According to lab measurements, Fe0.651Ni0.349 (polycrystal, fcc, 36 wt% Ni, 87 K) has a saturation magnetostriction of 30.5 10⁻⁶.
According to lab measurements, Fe0.7Co0.3 (298 K) has a saturation magnetostriction of 45 10⁻⁶.
In the laboratory, Co0.3Zn0.2Fe2.2O4 (along [100], 298 K) shows a saturation magnetostriction of -210 10⁻⁶.
According to lab measurements, Co0.8Fe2.2O4 (along [100], 298 K) has a saturation magnetostriction of -590 10⁻⁶.
In the laboratory, Ni (Fm-3m, fcc, along [111]) shows a saturation magnetostriction of -25 10⁻⁶.
In the laboratory, Bi0.5Ca2.5Fe3.75V1.25O12 (along [100], 300 K) shows a saturation magnetostriction of -2.6 10⁻⁶.
In the laboratory, Fe3O4 (Fd-3m, magnetite, along [100], 298 K) shows a saturation magnetostriction of -19.5 10⁻⁶.
In the laboratory, Ni3Mn (disordered, along [111], 80 K) shows a saturation magnetostriction of -0.1 10⁻⁶.